Laboratory data

Experiment gives Al2O3 (R-3c, α, 2000 K) a linear thermal expansion coefficient of 11 10⁻⁶/K.

Experiment gives SrCl2 (approximate, from initial measurements) a linear thermal expansion coefficient of 29 10⁻⁶/K.

Experiment gives Pt0.826Rh0.174 a linear thermal expansion coefficient of 10 10⁻⁶/K.

Experiment gives SiO2 (α-quartz, along c, 293 K) a linear thermal expansion coefficient of 7.5 10⁻⁶/K.

Experiment gives GeO2 (tetragonal, along c, 673 to 1073 K) a linear thermal expansion coefficient of 3.8 10⁻⁶/K.

Experiment gives SiO2 (amorphous, silica substrate) a linear thermal expansion coefficient of 0.55 10⁻⁶/K.

Experiments find that Nb (1273 K) has a linear thermal expansion coefficient of 8.5 10⁻⁶/K.

Experiments find that NbC0.42 (hexagonal, 298 to 1273 K) has a linear thermal expansion coefficient of 8.4 10⁻⁶/K.

Experiment gives HfB2 (1300 to 2300 K) a linear thermal expansion coefficient of 6.8 10⁻⁶/K.

Experiments find that Bi2Pt (α, 700 K) has a linear thermal expansion coefficient of 13 10⁻⁶/K.

Experiment gives TiO2 (in the basal plane, 670 to 1073 K) a linear thermal expansion coefficient of 8.3 10⁻⁶/K.

Experiment gives Y3Al5O12 (garnet, doped with 0.725 wt% Nd, along [111], 273 to 523 K) a linear thermal expansion coefficient of 7.8 10⁻⁶/K.

Experiment gives Ru (hcp, 298 to 873 K) a linear thermal expansion coefficient of 8 10⁻⁶/K.

Experiment gives KH2AsO4 (mean from transition temperature to 25 C, along a, 95 to 298 K) a linear thermal expansion coefficient of 18 10⁻⁶/K.

Experiments find that SiC (film, β, 298 to 1473 K) has a linear thermal expansion coefficient of 4.6 10⁻⁶/K.

Experiments find that Y3Al5O12 (garnet, doped with 0.725 wt% Nd3+) has a linear thermal expansion coefficient of 7 10⁻⁶/K.

Experiments find that CdO (Fm-3m, NaCl type, mean coefficient on heating, labelled alpha-1000) has a linear thermal expansion coefficient of 13 10⁻⁶/K.

Experiments find that Al2O3 (mean value) has a linear thermal expansion coefficient of 8.1 10⁻⁶/K.

Experiments find that LiAlSi3O8 (β-spodumene solid solution, 298 to 1273 K) has a linear thermal expansion coefficient of 0.5 10⁻⁶/K.

Experiments find that V (500 K) has a linear thermal expansion coefficient of 9.9 10⁻⁶/K.

Experiment gives ZrB2 (293 K) a linear thermal expansion coefficient of 5.2 10⁻⁶/K.

Experiments find that Pt0.826Rh0.174 (10 wt% Rh, 293 to 873 K) has a linear thermal expansion coefficient of 9 10⁻⁶/K.

Experiment gives Si (398 K) a linear thermal expansion coefficient of 3.2 10⁻⁶/K.

Experiments find that SiO2 (crystalline SiO2, along c, 293 K) has a linear thermal expansion coefficient of 7.4 10⁻⁶/K.

Experiment gives Ba3Bi2(BO3)4 (along b, 973 K) a linear thermal expansion coefficient of -2 10⁻⁶/K.

Experiments find that Y2(MoO4)3 (orthorhombic Sc2(WO4)3 type, along b, 298 to 1073 K) has a linear thermal expansion coefficient of -6.6 10⁻⁶/K.

Experiment gives Ni67Al25Co8 (1273 to 1473 K) a linear thermal expansion coefficient of 16 10⁻⁶/K.

Experiment gives Ba0.5Sr0.5NdCo2O6 (double perovskite, oxygen-deficient (O6-delta), wide-range average, may include chemical expansion, 298 to 1173 K) a linear thermal expansion coefficient of 20 10⁻⁶/K.

Experiments find that Al2O3 (R-3c, sapphire, 298 to 573 K) has a linear thermal expansion coefficient of 7.8 10⁻⁶/K.

Experiment gives MgTi1.6Zr0.4O5 (pseudobrookite, Cmcm setting, along b, 293 to 793 K) a linear thermal expansion coefficient of 11 10⁻⁶/K.

Experiments find that Mg (P63/mmc, polycrystal, hcp, 293 K) has a linear thermal expansion coefficient of 25 10⁻⁶/K.

Experiment gives AlAg2 (polycrystal, polycrystalline average derived from measured a- and c-axis expansion, 100 K) a linear thermal expansion coefficient of 12 10⁻⁶/K.